- W (adiabatic, 298 K): elastic constant C44 (experimental) 161 GPa